Values from experiment

compound & method & unit cell \\
\hline
EuSO4 (orthorhombic) & experiment & a = 8.32 Å, b = 5.34 Å, c = 6.82 Å \\
CaHPO4(H2O)2 (monoclinic) & experiment & a = 10.47 Å, b = 15.15 Å \\
Y3FeB7 (Y3FeB7 type, 298 K) & experiment & a = 3.422 Å \\
Bi2Te2Se (298 K) & experiment & c = 29.766 Å \\
Na2Cu(CO3)2(H2O)3 & experiment & a = 9.691 Å, b = 6.091 Å, c = 17.111 Å \\
CoO & experiment & a = 4.261 Å \\
Au0.190Ag0.810 & experiment & a = 4.074 Å \\
Co2NbAl (Heusler) & experiment & a = 5.935 Å \\
Ba(In0.5U0.5)O3 (Fm-3m, (NH4)3FeF6 type ordered perovskite) & experiment & a = 8.52 Å \\
Li2Te (Fm-3m, CaF2 type) & experiment & a = 6.51 Å \\
CuInSnS4 (cubic) & experiment & a = 10.507 Å \\
Nb0.5Re0.5 (P42/mnm, σ) & experiment & a = 9.72 Å, c = 5.07 Å \\
Fe2O3 (R-3c, haematite, 296 K) & experiment & a = 5.038 Å, c = 13.757 Å \\
C (Fd-3m, diamond, 300 K) & experiment & a = 3.567 Å \\
Ba8.01Ga16.41Sn29.04Sb0.55 (I-43m, type-VIII clathrate, Ga flux, 300 K) & experiment & a = 11.598 Å \\
BaBi0.4Pb0.6O3 (ceramic, perovskite, pseudo-monoclinic cell, pseudo-monoclinic perovskite subcell, a = c, 293 K) & experiment & a = 4.306 Å, b = 4.287 Å, c = 4.306 Å \\
Ti (P63/mmc, hcp, 298 K) & experiment & a = 2.959 Å \\
Ta4SiTe4 (orthorhombic) & experiment & b = 18.275 Å \\
Er (P63/mmc, hcp, 298 K) & experiment & a = 3.561 Å, c = 5.593 Å \\
Fe0.94O (Fm-3m, wüstite, composition inferred from cell parameter) & experiment & a = 4.307 Å \\
Al4Ti2SiO12 (I41/amd, pseudoanatase) & experiment & a = 3.777 Å, c = 9.46 Å \\
NH4LiSO4 (room-temperature orthorhombic form) & experiment & a = 8.786 Å, b = 9.14 Å, c = 5.28 Å \\
TaSe2 (P-6m2, 4Ha) & experiment & a = 3.436 Å \\
(La0.20Sm0.20Dy0.21Er0.20Nd0.19)2O3 (Ia-3, powder, C-type bixbyite, annealed at 800 C, 38 nm crystallites, minor B-type present) & experiment & a = 10.903 Å \\
Sr13Cd56.8Zn2.5 & experiment & a = 15.886 Å, b = 15.938 Å, c = 27.747 Å \\
TaC0.50 (P63/mmc, L'3 (W2C)) & experiment & a = 3.106 Å, c = 4.945 Å \\
C (P63/mmc, graphite (A9)) & experiment & a = 2.461 Å, c = 6.707 Å \\
Rh2Si (δ-Ni2Si type) & experiment & a = 5.408 Å, b = 3.93 Å, c = 7.383 Å \\
CaFeSiO4 (kirschsteinite (olivine), 298 K) & experiment & a = 4.89 Å, b = 11.18 Å, c = 6.47 Å \\
La9.83Si4.5Al1.5O26 (P-3, ceramic, apatite, 298 K) & experiment & a = 9.734 Å, c = 7.236 Å \\
Cu2Er2O5 (powder, orthorhombic indexing, short axis c') & experiment & c = 3.469 Å \\
LiNi0.5Mn1.5O4 (disordered spinel, fully lithiated, cation-disordered) & experiment & a = 8.17 Å \\